The valence and conduction bands of Ba5Ta4O15 are separated by 3.9 eV. Cd2Ta2O7 is a wide-gap material with a gap of 3.35 eV. The gap of SnTa3 is 0 eV, as it is metallic. The gap of Ta3Rh is 0 eV, as it is metallic. SrTaO2N's gap is around 2.1 eV. The gap of Ta4AlC3 is 0 eV, as it is metallic.